formula, source, thermal conductivity [W/(cm K)]
"ZnS (F-43m, zincblende, 300 K)", experimental, 0.26
"Al2O3 (ceramic, 99% Al2O3 ceramic, 573 K)", experimental, 0.16
ZrSi2 (orthorhombic), experimental, 0.15
CdSe, experimental, 0.07
"C (graphite, in the basal plane, 2000 K)", experimental, 2.5
Cr (973 K), experimental, 0.65
"Ti (high-purity, 1000 K)", experimental, 0.21
"Ag (highly purified specimen, 600 K)", experimental, 4.1
"ThO2 (ceramic, 673 K)", experimental, 0.06
"AlSb (zincblende, 300 K)", experimental, 0.56
"Si (polycrystal, polysilicon)", experimental, 0.3
"Pt (purity at least 99.9%, 3 K)", experimental, 6.8
"MgB2 (approximate value, 30 K)", experimental, 0.11
"C (polycrystal, graphite, 1273 K)", experimental, 0.62
"Ca (provisional value, 373.2 K)", experimental, 1.9